Researchers measured ZnB22 (powder, β-rhombohedral boron type, 298 K) and found that its density is 2.9 g/cm³.

When CsClO4 (orthorhombic, 277 K) is measured, the density is 3.3 g/cm³.

Researchers measured MgH2 and found that its density is 1.4 g/cm³.

Researchers measured P (white (cubic)) and found that its density is 1.8 g/cm³.

Researchers measured KPb1.5ZnCu6O2(SeO3)2Cl10 (prewittite, directly measured) and found that its density is 3.9 g/cm³.

Researchers measured AgIn5S8 (spinel, directly measured, not X-ray) and found that its density is 4.8 g/cm³.

When Cu2HgSnSe4 (tetragonal, calculated from X-ray lattice parameters) is measured, the density is 6.5 g/cm³.

Researchers measured UCo2 (Fd-3m, C15) and found that its density is 14 g/cm³.